{"formula": "Si (p-type, 300 K)", "source": "lab-measured", "hole mobility [m²/(V s)]": 0.05}
{"formula": "Ge (lattice mobility, 298 K)", "source": "lab-measured", "hole mobility [m²/(V s)]": 0.18}